Values from experiment

Experiments find that Sn (printed as conductivity, 273 K) has a resistivity of 10 μΩ cm.
Experiments find that W (body centered cubic, 293 K) has a resistivity of 5.5 μΩ cm.